Measured properties

Dy (300 K) by measurement -> elastic constant C33 79 GPa